Some typical values of the forbidden gap are 0.4 eV for TlBiS2, 2.08 eV for Ag2SrSiS4, 2.0 eV for HgIn2S4, 1.65 eV for Cu3HoS3, 2.24 eV for Mn0.5Cd0.5S and 3.1 eV for Ga4SnS7.